For V5O9, Eg = 0.2 eV.

RhV3 has a band gap of 0 eV. It is a metal.